| formula | effective paramagnetic moment [μB], experimental |
|---|---|
| U(In0.4Sn0.6)3 (for U) | 2.5 |
| Mn3SbN (polycrystal, antiperovskite, for Mn) | 1.28 |